According to lab measurements, SnO (tetragonal, 298 K) has a density of 6.45 g/cm³.
According to lab measurements, OsCl4 (P4332, cubic) has a density of 4.38 g/cm³.
In the laboratory, Hf (P63/mmc, hcp, 293 K) shows a density of 13.1 g/cm³.
According to lab measurements, Pb3Al9(PO4)4(SO4)2(OH)18 (R-3m, orpheite, from X-ray cell) has a density of 4.02 g/cm³.